Reported measurements

| compound | ordered moment [μB], experimental |
|---|---|
| YbCrO3 (orthorhombic perovskite, for Cr) | 2.8 |